Experimental results

Q: What electron mobility has been measured for Hg5In2Te8 (B3 with superlattice, 298 K)?
A: 2000 cm²/(V s).

Q: What electron mobility has been measured for GaAs (intrinsic (undoped), 300 K)?
A: 8500 cm²/(V s).

Q: What electron mobility has been measured for SiC (3C, Hall, 300 K)?
A: 1000 cm²/(V s).

Task: give the experimental result for Ga2O3 (film, β, unintentionally doped, MOCVD homoepitaxial layer on (010), peak mobility, Hall, 75 K).
Answer: electron mobility 1350 cm²/(V s)

Task: give the experimental result for In2O3 (film, approximate, crystalline film deposited at room temperature, Hall).
Answer: electron mobility 34 cm²/(V s)

Q: What electron mobility has been measured for Sb2Se3 (orthorhombic, approximate, p-type material)?
A: 15 cm²/(V s).

Q: What electron mobility has been measured for Pb0.77Sn0.23Se (Fm-3m, 3.4e+19 carriers per cm³, rock-salt, n-type, Sb-doped, Hall, 298 K)?
A: 236 cm²/(V s).

Q: What electron mobility has been measured for CdTe (film, 1.4e+13 carriers per cm³, Cl-doped 100 ppm, as-deposited, densely twinned, Hall)?
A: 0.282 cm²/(V s).

Q: What electron mobility has been measured for Mg2Si0.3Sn0.7 (polycrystal, 1.7e+20 carriers per cm³, n-type, Sb-doped, Mg excess, 298 K)?
A: 64 cm²/(V s).

Q: What electron mobility has been measured for GaSb (F-43m, zincblende, high-purity, p = 1e16 cm-3, 78 K)?
A: 10000 cm²/(V s).

Task: give the experimental result for Al0.67Ga0.33N (film, 2.9e+13 carriers per cm³, n-type, undoped, after hydrogen plasma passivation, Hall, 298 K).
Answer: electron mobility 59.6 cm²/(V s)

Task: give the experimental result for GaAs0.975Sb0.025 (film, 4.5e+16 carriers per cm³, vapour-grown epitaxial film, 300 K).
Answer: electron mobility 2920 cm²/(V s)

Q: What electron mobility has been measured for Ge2Se3 (amorphous, trap-limited drift mobility, drift)?
A: 0.74 cm²/(V s).

Task: give the experimental result for Se (hexagonal, 298 K).
Answer: electron mobility 1 cm²/(V s)

Task: give the experimental result for CdS (high purity, 300 K).
Answer: electron mobility 250 cm²/(V s)

Task: give the experimental result for V3O5 (n-type, below the 430 K transition, Hall).
Answer: electron mobility 0.43 cm²/(V s)

Q: What electron mobility has been measured for Ge (n-type, Sb-doped, 297 K Hall coefficient -624 cm3/C, Hall, 297 K)?
A: 3170 cm²/(V s).

Q: What electron mobility has been measured for Eu0.95Gd0.05Se (3.9e+19 carriers per cm³, Hall, 298 K)?
A: 12 cm²/(V s).

Task: give the experimental result for Bi2Te3 (film, 2.7e+19 carriers per cm³, n-type, in film plane, mixed (00l) + (1011) orientation, 298 K).
Answer: electron mobility 79 cm²/(V s)

Task: give the experimental result for Al0.2Ga0.8N (film, 7.8e+17 carriers per cm³, n-type, undoped, after hydrogen plasma passivation, Hall, 298 K).
Answer: electron mobility 32.4 cm²/(V s)

Q: What electron mobility has been measured for SiC (F-43m, film, 2.4e+17 carriers per cm³, 3C, N-doped, Hall)?
A: 322 cm²/(V s).

Task: give the experimental result for InP (film, undoped MOVPE epilayer, net donors 6-8e13 cm-3, 300 K).
Answer: electron mobility 5400 cm²/(V s)

Task: give the experimental result for Si (300 K).
Answer: electron mobility 1420 cm²/(V s)

Q: What electron mobility has been measured for Ga0.47In0.53As (film, 2e+15 carriers per cm³, epilayer lattice matched to InP, 77 K)?
A: 100000 cm²/(V s).

Task: give the experimental result for InP (F-43m, zincblende, 300 K).
Answer: electron mobility 4800 cm²/(V s)

Q: What electron mobility has been measured for GaAs (highest experimental value, Hall, 77 K)?
A: 210000 cm²/(V s).

Q: What electron mobility has been measured for InP (film, 1.8e+20 carriers per cm³, Se-doped n-type LPE layer, Hall, 300 K)?
A: 400 cm²/(V s).

Task: give the experimental result for ZnO (film, 1.1e+21 carriers per cm³, Al-doped (2 wt% Al2O3 target), RF sputtered on (11-20) sapphire, 22.3 nm/min).
Answer: electron mobility 27 cm²/(V s)

Q: What electron mobility has been measured for GaN (film, Si-implanted at 300 C to about 1e19 cm-3, annealed 1150 C 120 s, sheet value, Hall)?
A: 57 cm²/(V s).

Q: What electron mobility has been measured for Yb0.1Co4Sb12 (2e+20 carriers per cm³, filled skutterudite, nominal filling, 7.6% void occupancy found)?
A: 17.2 cm²/(V s).

Q: What electron mobility has been measured for In2O3 (film, 8.8e+20 carriers per cm³, Sn-doped (ITO), CVD, Hall)?
A: 43 cm²/(V s).

Task: give the experimental result for InSb (high-purity n-type, highest value, 298 K).
Answer: electron mobility 78000 cm²/(V s)